Laboratory data

| composition | vacancy migration energy [eV], lab-measured |
|---|---|
| Si (doubly negative vacancy, approximate) | 0.18 |
| Al (single vacancy, quenched from 400-600 C) | 0.62 |
| KNO3 (for K, 403 to 603 K) | 0.4 |
| Au (quenched from 700 C, 313 to 333 K) | 0.82 |
| Pd (Fm-3m, fcc) | 1.03 |
| KBr (analysed with dislocation model, for Br) | 1.08 |
| Al (Fm-3m, fcc, monovacancy) | 0.65 |
| Cu | 0.8 |
| Fe (high purity) | 0.6 |
| NaBr (for Na) | 0.62 |
| CaF2 (Fm-3m, fluorite, free fluorine vacancy, for F) | 0.55 |
| Ge (neutral vacancy, p-type or intrinsic, irradiated) | 0.52 |